By experiment, one obtains for Li2O2 (298 K) a standard entropy of 56.48 J/(mol K).
By experiment, one obtains for CaSiO3 (wollastonite, 298 K) a standard entropy of 81.92 J/(mol K).
By experiment, one obtains for Fe2O3 (haematite, 298 K) a standard entropy of 87.4 J/(mol K).
Measurements on Se (298 K) yield a standard entropy of 42.28 J/(mol K).
Measurements on NbCl4 (orthorhombic, 298 K) yield a standard entropy of 179.9 J/(mol K).
By experiment, one obtains for Mn (α) a standard entropy of 32 J/(mol K).
Measurements on Ta (298 K) yield a standard entropy of 41.55 J/(mol K).
By experiment, one obtains for Sn (white, 298 K) a standard entropy of 51.4 J/(mol K).
By experiment, one obtains for CaCl2 (298 K) a standard entropy of 108 J/(mol K).
By experiment, one obtains for As2O5 (amorphous, 298.15 K) a standard entropy of 105 J/(mol K).
Measurements on Re (298 K) yield a standard entropy of 36.9 J/(mol K).
Measurements on Sm2O3 (298 K) yield a standard entropy of 151.1 J/(mol K).